When W (sublimation enthalpy to atoms) is measured, the cohesive energy is 851 kJ/mol.
Researchers measured V (standard enthalpy of atomization) and found that its cohesive energy is 515 kJ/mol.